Values from experiment

Researchers measured AlNi2Ti (Fm-3m, Cu2AlMn type (L21)) and found that its unit cell is a = 5.87 Å. Researchers measured ThTi2H6 (P63/mmc, MgZn2-type metal sublattice) and found that its unit cell is a = 6.176 Å, c = 10.085 Å. Researchers measured KBr (298 K) and found that its unit cell is a = 6.6 Å. When Gd (hexagonal) is measured, the unit cell is a = 3.63 Å. When Ho (P63/mmc, hcp, along c) is measured, the unit cell is c = 5.618 Å. When Mn1.13Pt0.87 (P4/mmm, CuAuI type, face-centred tetragonal cell, 298 K) is measured, the unit cell is a = 3.97 Å, c = 3.71 Å. When GaAs (F-43m, zincblende) is measured, the unit cell is a = 5.649 Å. When Na21Mg(SO4)10Cl3 (I-43d, d'ansite) is measured, the unit cell is a = 15.9 Å. Researchers measured La2Rh7 (R-3m, Gd2Co7 type) and found that its unit cell is a = 5.333 Å, c = 39.46 Å. When K3Eu(Si2O7) (P63/mcm, type A) is measured, the unit cell is a = 9.98 Å, c = 14.44 Å. When Pb (Fm-3m, fcc) is measured, the unit cell is a = 4.949 Å. Researchers measured Nd2CuO4 (I4/mmm, Nd2CuO4 type) and found that its unit cell is a = 3.939 Å. When BeZrSi (hexagonal) is measured, the unit cell is a = 3.71 Å, c = 7.19 Å. Researchers measured TbCo3B2 (P6/mmm, 298 K) and found that its unit cell is a = 5.05 Å. When SnI4 (cP40) is measured, the unit cell is a = 12.27 Å. When SiO2 (P63/mmc, β-tridymite, 733 K) is measured, the unit cell is a = 5.052 Å, c = 8.269 Å. When TbNi0.6Ga1.4 (KHg2 type) is measured, the unit cell is a = 7.094 Å, b = 4.351 Å, c = 7.53 Å. Researchers measured Cu2Zn0.7Fe0.3SnS4 (I-4, kesterite) and found that its unit cell is a = 5.427 Å, c = 10.871 Å. Researchers measured AlAsO4 (trigonal, 293 K) and found that its unit cell is a = 5.027 Å. When B4C (B4C type) is measured, the unit cell is a = 5.6 Å, c = 12.12 Å. Researchers measured DyFe10V2 (I4/mmm, ThMn12 type) and found that its unit cell is a = 8.493 Å, c = 4.768 Å. Researchers measured Zr6Ni16Si7 (Fm-3m, Th6Mn23 type (G phase)) and found that its unit cell is a = 11.464 Å. When Pu2Co (Fe2P type, Pu-rich limit) is measured, the unit cell is a = 7.902 Å, c = 3.549 Å. Researchers measured Li2MnSiO4 (Pmn2_1) and found that its unit cell is a = 6.311 Å, b = 5.38 Å, c = 4.966 Å. Researchers measured BiOI (P4/nmm, E0_1 type) and found that its unit cell is a = 4.02 Å, c = 9.16 Å. When Sr0.7Y0.3F2.3 (powder, cubic, ball-milled, nanocrystalline) is measured, the unit cell is a = 5.744 Å. When FeB (B27) is measured, the unit cell is b = 5.495 Å. Researchers measured Li2TiO3 (Fd-3m) and found that its unit cell is a = 8.301 Å. Researchers measured K2NiF4 (powder, 298 K) and found that its unit cell is a = 4.008 Å, c = 13.064 Å. Researchers measured Mn72Ga28 (I4/mmm, film, D0_22, epitaxial on Pt-buffered MgO(001), along a) and found that its unit cell is a = 3.91 Å. When NbMn2 (P63/mmc, C14) is measured, the unit cell is a = 4.88 Å, c = 7.98 Å. Researchers measured Co(NH3)6Br2 (Fm-3m, K2PtCl6 type) and found that its unit cell is a = 10.39 Å.